Reported measurements

Lu (low-temperature limit) by measurement -> Debye temperature 190 K
Zn (from specific heat at T near half the Debye temperature, calorimetric) by measurement -> Debye temperature 250 K
NaBr (elastic) by measurement -> Debye temperature 211 K
SnI4 (effective value at I site, from 129I recoil-free fraction, for I) by measurement -> Debye temperature 85 K
RbI (calorimetric) by measurement -> Debye temperature 100 K
Bi2Te3 by measurement -> Debye temperature 165 K
Mg2Al14O23 (Fd-3m, spinel, elastic, 298 K) by measurement -> Debye temperature 890.5 K
Ni (calorimetric) by measurement -> Debye temperature 400 K
Ag (low-temperature limit, T to 0 K, calorimetric) by measurement -> Debye temperature 228 K
Nb3Al (calorimetric) by measurement -> Debye temperature 280 K
Si (chosen to fit specific heat at 100-300 K, calorimetric, 100 to 300 K) by measurement -> Debye temperature 625 K
Sb (low-temperature value) by measurement -> Debye temperature 211 K